Laboratory data

- UCu2As2 (P-3m1, CaAl2Si2 type): magnetic order (measured) ferromagnetic
- RhMn3 (Pm-3m, L1_2, triangular spin structure): magnetic order (measured) antiferromagnetic
- DyAlO3 (orthorhombic): magnetic order (measured) antiferromagnetic
- TbCo2B2: magnetic order (measured) antiferromagnetic
- Ni80Fe20: magnetic order (measured) ferromagnetic
- ErMo6Se8 (R-3, Chevrel phase, rhombohedral): magnetic order (measured) antiferromagnetic
- Fe0.33NbS2: magnetic order (measured) antiferromagnetic
- CoO (rock salt, 110 K): magnetic order (measured) antiferromagnetic
- NiFe3N (cubic metallic perovskite): magnetic order (measured) ferromagnetic
- CrAs (helical): magnetic order (measured) antiferromagnetic
- Pd3Mn: magnetic order (measured) antiferromagnetic
- Pr0.6Ca0.4MnO3 (CE-type): magnetic order (measured) antiferromagnetic
- ThCo2Si2 (I4/mmm, ThCr2Si2 type, Co moments): magnetic order (measured) ferromagnetic
- BiFeO3 (R3c, R3c perovskite, G-type with cycloidal spin structure): magnetic order (measured) antiferromagnetic
- La0.95Ca0.05MnO3 (below 35 kOe, possibly canted): magnetic order (measured) antiferromagnetic
- Nd (P63/mmc, dhcp, sinusoidally modulated): magnetic order (measured) antiferromagnetic